Values from experiment

According to lab measurements, Li3In2(PO4)3 (β, monoclinic high-temperature modification) has a unit cell of a = 8.575 Å. According to lab measurements, FeAsO4(H2O)2 (scorodite) has a unit cell of a = 10.32 Å, b = 10.03 Å, c = 8.94 Å. In the laboratory, CdGa2Se4 (I-4, thiogallate type) shows a unit cell of a = 5.744 Å. According to lab measurements, Ti2SnC (P63/mmc) has a unit cell of a = 3.16 Å, c = 13.68 Å. According to lab measurements, ZrSn (orthorhombic) has a unit cell of a = 7.448 Å, b = 5.834 Å, c = 5.167 Å. According to lab measurements, Ca(Sm0.5Nb0.5)O3 (monoclinic) has a unit cell of a = 4.04 Å, b = 4.04 Å, c = 4.04 Å. In the laboratory, Co(OH)Cl (β-Zn(OH)Cl type) shows a unit cell of a = 5.75 Å, b = 6.6 Å, c = 11.38 Å. In the laboratory, K2Zn5Fe3Al(SO4)12(H2O)18 (Fd-3c, zincovoltaite) shows a unit cell of a = 27.18 Å. In the laboratory, K0.5Na0.5Ta0.05Nb0.95O3 (ceramic, perovskite, undoped) shows a unit cell of a = 3.99 Å, b = 3.958 Å, c = 4.009 Å. In the laboratory, CuTb3.33Pb1.5S7 (monoclinic) shows a unit cell of a = 13.129 Å, b = 3.979 Å, c = 12.176 Å. In the laboratory, ZrV2O7 (Pa-3, ceramic, cubic, 1x1x1 cubic subcell of 3x3x3 superstructure, 298 K) shows a unit cell of a = 8.77 Å. In the laboratory, GeO2 (P3121, trigonal, C8 type) shows a unit cell of a = 4.972 Å, c = 5.684 Å.